Experimental results

| formula | saturation magnetisation [T], measured |
|---|---|
| Ni (technically pure, 298 K) | 0.6084 |
| Fe81B13C6 (amorphous) | 1.69 |
| Fe3Al (13 wt% Al) | 1.4 |
| Ba3Co2Fe24O41 (Z-type, 298 K) | 0.335 |
| MnFe2O4 (spinel, 0 K) | 0.75 |
| MnFe2O4 (jacobsite) | 0.503 |
| Eu1Er2Ga0.7Fe4.3O12 (garnet, 298 K) | 0.0247 |
| Fe3O4 (Fd-3m, inverse spinel, 298 K) | 0.592 |